Q: What effective paramagnetic moment has been measured for Li3MoCl6(H2O)9 (for Mo)?
A: 3.82 μB.

Q: What effective paramagnetic moment has been measured for UOSe (Curie-Weiss fit below 300 K, for U)?
A: 2.87 μB.

Task: give the experimental result for YbAlO3 (powder, Curie-Weiss fit above 700 K, for Yb).
Answer: effective paramagnetic moment 4.5 μB

Task: give the experimental result for TbAl3 (for Tb).
Answer: effective paramagnetic moment 10 μB

Q: What effective paramagnetic moment has been measured for Rb2KCuF6 (Fm-3m, K2NaAlF6 type, for Cu)?
A: 2.98 μB.

Task: give the experimental result for Gd (metal, for Gd).
Answer: effective paramagnetic moment 7.98 μB

Q: What effective paramagnetic moment has been measured for PrNi2As2 (LT, for Pr)?
A: 3.4 μB.

Task: give the experimental result for NaFeGe2O6 (C2/c, powder, pyroxene, monoclinic C2/c, Curie-Weiss fit above 100 K, for Fe).
Answer: effective paramagnetic moment 5.89 μB

Task: give the experimental result for HoB4 (P4/mbm, UB4 type, for Ho).
Answer: effective paramagnetic moment 10.5 μB

Q: What effective paramagnetic moment has been measured for Yb3Ga5O12 (garnet, apparent moment at 300 K, including second-order Zeeman contribution, for Yb, 300 K)?
A: 4.27 μB.

Task: give the experimental result for ErCo2Si2 (I4/mmm, for Er).
Answer: effective paramagnetic moment 10.4 μB

Task: give the experimental result for Al65Cu20Fe15 (film, icosahedral quasicrystal, all moment assigned to Fe, for Fe).
Answer: effective paramagnetic moment 0.28 μB

Q: What effective paramagnetic moment has been measured for TbFe2Al10 (Curie behaviour above 50 K, for Tb)?
A: 10 μB.

Q: What effective paramagnetic moment has been measured for TbNi2P2 (for Tb)?
A: 9.61 μB.

Q: What effective paramagnetic moment has been measured for GdCu4Ag (F-43m, polycrystal, AuBe5 type, for Gd)?
A: 7.86 μB.

Q: What effective paramagnetic moment has been measured for CuCl2(H2O)2 (for Cu, along a)?
A: 1.89 μB.

Task: give the experimental result for DyBa2Cu3O7 (orthorhombic YBa2Cu3O7 type, as prepared, oxygen content 7-y, for Dy).
Answer: effective paramagnetic moment 10.45 μB

Task: give the experimental result for Co0.03Pd0.77Si0.20 (amorphous, dilute 3d impurity, x about 0.03, for Co).
Answer: effective paramagnetic moment 4.4 μB

Task: give the experimental result for YbAl3 (nonlinear inverse susceptibility, variable valency, for Yb).
Answer: effective paramagnetic moment 4.62 μB

Task: give the experimental result for NdS1.37 (1e+21 carriers per cm³, for Nd).
Answer: effective paramagnetic moment 3.58 μB

Task: give the experimental result for Na3RuCl6(H2O)12 (for Ru, 90 K).
Answer: effective paramagnetic moment 1.85 μB

Task: give the experimental result for Ni (Curie-Weiss fit above 1173 K, for Ni).
Answer: effective paramagnetic moment 1.91 μB

Q: What effective paramagnetic moment has been measured for Rb2WCl6 (for W, 298 K)?
A: 1.48 μB.

Q: What effective paramagnetic moment has been measured for MnS (α, for Mn)?
A: 5.82 μB.

Task: give the experimental result for Eu2S3.81 (for Eu, 298 K).
Answer: effective paramagnetic moment 3.72 μB

Q: What effective paramagnetic moment has been measured for CdCr2O4 (spinel, approximate, for Cr)?
A: 3.7 μB.

Task: give the experimental result for Ho5Co6Sn18 (I41/acd, Tb5Rh6Sn18 type, for Ho).
Answer: effective paramagnetic moment 8.19 μB

Q: What effective paramagnetic moment has been measured for La1.85Sr0.15Cu0.925Zn0.075O4 (oxygen content 4-y, for Cu)?
A: 0.16 μB.

Q: What effective paramagnetic moment has been measured for Cr(ClO4)2(H2O)6 (high-spin, for Cr, 300 K)?
A: 4.97 μB.

Q: What effective paramagnetic moment has been measured for K3Mn(CN)6 (for Mn)?
A: 3 μB.

Task: give the experimental result for ErPd2Sn (Fm-3m, L2_1 (Heusler), for Er).
Answer: effective paramagnetic moment 9.57 μB

Task: give the experimental result for Zr0.92Ti0.08Zn2.
Answer: effective paramagnetic moment 1.33 μB